| compound | melting point [°C], lab-measured |
|---|---|
| OsF5(SeF4) | 150 |
| Li23Sr6 (incongruent) | 152 |
| BaCO3K2CO3 | 800 |
| SrHCl (PbFCl type) | 840 |
| SbCl5 | 4 |
| Cs2BeF4 (α) | 793 |
| Al4Cu9 (body-centred cubic) | 1030 |
| Na2S2O3(H2O)5 | 48 |